Reported measurements

composition, source, unit cell
CuGaSnSe4 (tetragonal), experimental, "a = 5.61 Å, c = 10.99 Å"
"SrBi4Ti4O15 (ceramic, orthorhombic Aurivillius)", experimental, "a = 5.46 Å, b = 5.46 Å, c = 41.18 Å"
SrFeO2.75 (perovskite), experimental, a = 3.85 Å
"Na0.4Sr0.3Zr2(PO4)3 (R-3, ceramic)", experimental, "a = 8.77 Å, c = 23.06 Å"
"TmNiB4 (YCrB4 type, 298 K)", experimental, "a = 5.79 Å, b = 11.46 Å, c = 3.46 Å"
V3O5 (monoclinic), experimental, "a = 9.98 Å, c = 9.84 Å"
BP (300 K), experimental, a = 4.54 Å
"FeAsS (arsenopyrite type, 298 K)", experimental, c = 5.79 Å
KB3O5 (high-pressure monoclinic polymorph), experimental, "a = 9.61 Å, b = 8.77 Å, c = 9.1 Å"
"AgTlTe2 (I-4m2, 298 K)", experimental, "a = 3.92 Å, c = 15.22 Å"
"H3PO3 (orthorhombic, 8 molecules per cell)", experimental, "a = 7.26 Å, b = 12.04 Å, c = 6.84 Å"
"LiFePO4 (powder, olivine, regenerated, 0.2842% Al impurity)", experimental, "a = 10.33 Å, b = 6.01 Å, c = 4.69 Å"
Pd2Sn (Co2Si type (C37)), experimental, "a = 8.12 Å, b = 5.65 Å, c = 4.31 Å"
"OsSbSe (arsenopyrite type, 298 K)", experimental, a = 6.38 Å
MoO3 (α (molybdite)), experimental, a = 13.94 Å
"CdCu3Mn4O12 (Im-3, CaCu3Mn4O12 type)", experimental, a = 7.24 Å